CdTl2SnSe4
Band gap: 1.39 eV

Tl4GeS4
Band gap: 2.1 eV